## DyAlO3 (ceramic, at 10 GHz)
Experimental results
static permittivity: 17.6

## BaSnO3 (Pm-3m, cubic perovskite)
Experimental results
static permittivity: 18

## MgO (ceramic, microwave radome material)
Experimental results
static permittivity: 9.72

## ZnTiO3 (R-3, ceramic, ilmenite, microwave, about 10 GHz)
Experimental results
static permittivity: 19

## GdW0.5Ti1.5O6 (ceramic, at microwave frequency)
Experimental results
static permittivity: 37.9

## Ba4Sm8.33LiTi18O54 (ceramic, at 4.5 GHz)
Experimental results
static permittivity: 85.4

## PbMg0.2333Nb0.4667Ti0.3O3 (<001> oriented, poled commercial crystal, along [001])
Experimental results
static permittivity: 5000

## Ba3LaTa3O12 (ceramic, at microwave frequencies)
Experimental results
static permittivity: 39.4

## BaTiO3 (component associated with r42 = r51)
Experimental results
static permittivity: 4300

## BaTiO3 (amorphous, film, at 100 kHz, RF sputtered, unannealed, 300 K)
Experimental results
static permittivity: 18.5

## LiGaO2 (constant stress (free), along b, 298 K)
Experimental results
static permittivity: 6

## SiC (P63mc, 4H, in the basal plane, 298 K)
Experimental results
static permittivity: 9.76

## NaNO2 (at 100 kHz, approximate, along polar axis, along c, 123 K)
Experimental results
static permittivity: 6

## SiO2 (α-quartz, free (constant stress), along c)
Experimental results
static permittivity: 4.63

## Bi12GeO20 (cubic, clamped)
Experimental results
static permittivity: 38

## BaZrO3 (298 K)
Experimental results
static permittivity: 43

## Al2O3 (high purity, at 2.46 GHz, 295 K)
Experimental results
static permittivity: 8.98

## ZnCu2Nb2O8 (ceramic, at microwave frequencies)
Experimental results
static permittivity: 16.7

## BaAl2Si2O8 (ceramic, celsian)
Experimental results
static permittivity: 6.5

## Hg0.72Cd0.28Te (77 K)
Experimental results
static permittivity: 16.7

## Ca0.66La0.17Nd0.17Ti0.66Ga0.34O3 (ceramic, microwave frequency)
Experimental results
static permittivity: 49

## Y3Fe5O12 (polycrystal, at 9 GHz, 293 K)
Experimental results
static permittivity: 16.7

## Sr0.2La0.8Ti0.2Al0.8O3 (at microwave frequency)
Experimental results
static permittivity: 26.7

## YTiNbO6 (ceramic, at 8.2 GHz)
Experimental results
static permittivity: 19